Band-gap energy
- Bi4O5I2: 2.18 eV
- SrAl12O19: 7.6 eV